composition	shear modulus (experimental) [GPa]
Fe (298 K)	80
Cd (polycrystal, random orientation)	22
Nd (P63/mmc, α, double close-packed hexagonal, 300 K)	16
Zn (P63/mmc, hcp)	39
Al (minimum over directions, along [111])	25
Al2O3 (R-3c, corundum, along [0001], 298 K)	144
(ZrO2)0.92(Y2O3)0.08 (ceramic, cubic, extrapolated to zero porosity, linear fit, 298 K)	88
Y (P63/mmc, α, hcp)	26
Re	179
Mg	16
Ni (polycrystal, nanocrystalline electrodeposit, grain size 96 nm)	90
Si (473 K)	66
Ti3SiC2 (approximate value)	133
Fe	78
Cr (polycrystal)	117
Te (hexagonal)	16
GaP (F-43m, zincblende, equals (C11-C12)/2)	39
(Y2O3)0.91(ThO2)0.09 (polycrystal, cubic, 298 K)	69
SiO2 (amorphous, 298 K)	31
BaSnO3 (ceramic, cubic, about 95% dense, 298 K)	100
Al2Si2O5(OH)4 (kaolinite)	20
Bi	12
Al (polycrystal, 99.99% Al)	25
Rb2Si4O9 (amorphous)	18
Fe (polycrystal, averaged literature data, extrapolated to 0 K with empirical linear temperature law, 0 K)	85
RbBr (Hill average of single-crystal elastic constants, 298 K)	6.5
Cs (Im-3m, bcc, 298 K)	0.65
Ce (polycrystal, 300 K)	13
Ca3Al2Si3O12 (Ia-3d, garnet, 298 K)	104
Na (treated as isotropic solid)	3.8
ZrO2 (polycrystal, monoclinic, 298 K)	96
BeO (ceramic, α, 99% BeO ceramic, density 2.90 g/cm3)	138